Measured properties

- W (bcc, typical value, no specific face): work function (lab-measured) 4.57 eV